Pu4O4S3 (monoclinic) | measured | unit cell a = 4.07 Å, b = 6.73 Å, c = 3.87 Å
FeO(OH) (lepidocrocite) | measured | unit cell c = 3.87 Å
SnI4 (Pa-3, D1_1 (SnI4 type)) | measured | unit cell a = 12.25 Å
Be (hcp) | measured | unit cell a = 2.285 Å, c = 3.583 Å
Ni12P5 (LT, as-cast multiphase sample, 0.1-0.2 at.% Sn) | measured | unit cell a = 8.646 Å
InP (F-43m, zincblende, 80 K) | measured | unit cell a = 5.866 Å
Ca4Fe14O25 (structure II, hexagonal P-3c, some Ca replaced by Fe) | measured | unit cell a = 6 Å, c = 31.6 Å
EuVO3 (orthorhombic) | measured | unit cell a = 5.362 Å, b = 5.599 Å, c = 7.651 Å
Si35P11Te2.27Br5.04 (clathrate-I) | measured | unit cell a = 9.981 Å
Sm6CoGe2S14 (hexagonal) | measured | unit cell a = 9.977 Å
AlWO3(OH)3 (anthoinite) | measured | unit cell a = 9.21 Å, b = 11.36 Å, c = 8.26 Å
SrMo0.5Ni0.5O3 (tetragonal perovskite, cell of 1 formula unit) | measured | unit cell a = 3.924 Å, c = 3.947 Å
Ca2B6O11(H2O)5 (colemanite) | measured | unit cell a = 8.743 Å, b = 11.264 Å, c = 6.102 Å
LiTaO3 (powder, doped with 0.05 mol% Fe2O3, melt Li/Ta 0.951) | measured | unit cell a = 5.159 Å, c = 13.791 Å
MnS (rock salt) | measured | unit cell a = 5.223 Å
Na0.76Ti2.24Zn1.76O6.24F0.76 | measured | unit cell a = 5.752 Å, b = 11.294 Å, c = 16.689 Å
TiO2 (anatase) | measured | unit cell a = 3.776 Å, c = 9.486 Å
Rb3TbF7 (Fm-3m, cubic) | measured | unit cell a = 9.49 Å
Mg1.8Fe0.4Ti0.8O4 (Fd-3m, polycrystal, spinel, quenched from 1200 C) | measured | unit cell a = 8.424 Å
SrTiO3 (substrate) | measured | unit cell a = 3.91 Å
U2N2Se (P-3m1, Ce2O2S type) | measured | unit cell a = 3.863 Å, c = 6.867 Å
(ThB5O6(OH)6)(BO(OH)2)(H2O)2.5 (Fd-3, NDTB-1) | measured | unit cell a = 17.404 Å
ZnGeP2 | measured | unit cell a = 5.467 Å
CrMnFeCoNi (fcc, 298 K) | measured | unit cell a = 3.594 Å
Mg4CuAl6 (D8e, approximate composition) | measured | unit cell a = 14.25 Å
La2MgNi9 (R-3m, PuNi3 type, annealed single-phase alloy) | measured | unit cell a = 5.04 Å, c = 24.356 Å
LiCrTiO4 (powder, ramsdellite, Pbnm setting, 298 K) | measured | unit cell a = 4.982 Å, b = 9.503 Å, c = 2.926 Å
Sr2(BN2)Cl (orthorhombic) | measured | unit cell b = 4.161 Å
MgFe2O4 (Fd-3m, spinel, slowly cooled) | measured | unit cell a = 8.363 Å
Ni0.2Zn0.8Al2O4 (Fd-3m, spinel, quenched from 1473 K) | measured | unit cell a = 8.081 Å
CrN (film, cubic, deposited at 600 °C on steel) | measured | unit cell a = 4.12 Å
VSi2 | measured | unit cell a = 4.571 Å, c = 6.372 Å